Band gap
- Cs5P5Se12: 2.17 eV
- Yb2Ni12P7: 0 eV
- ruthenium tetraphosphide (RuP4): 0.38 eV
- BiPO4 (P21/c): 3.85 eV
- CsPbPSe4: 2.08 eV
- thorium monophosphide (ThP): 0 eV